Measured properties

- CoFe2O4 (self-diffusion, for Fe, 1453 K): diffusion coefficient (measured) 2.1e-11 cm²/s
- Fe (γ, for C, 1200 K): diffusion coefficient (measured) 1.28e-07 cm²/s
- Fe (γ, dilute solid solution, for B, 1373 K): diffusion coefficient (measured) 9e-07 cm²/s
- AgBr (2-4 mol% Cd, for Cd, 522 K): diffusion coefficient (measured) 2.8e-08 cm²/s